Measured properties

By experiment, one obtains for LiH a heat of fusion of 21.34 kJ/mol.